The conduction band of Li2O lies around 8.0 eV above its valence band. LiMo6Se8 has no gap: it is a metal.